Laboratory data

As measured, CO2 (molecular, to nonmolecular polymeric amorphous state, on compression, 298 K) is found to have a transition pressure of 65 GPa.
CaMg(CO3)2 (dolomite, to triclinic dolomite-II, on compression, 298 K) was studied experimentally, and its transition pressure equals 17 GPa.
As measured, Pb (on increasing pressure, 298 K) is found to have a transition pressure of 13 GPa.
As measured, S (bco, to beta-Po structure) is found to have a transition pressure of 162 GPa.